composition	heat of adsorption (measured) [kJ/mol]
C (graphite, monolayer binding energy on HOPG, for SF6)	28
Cu (dissociative, for H2)	42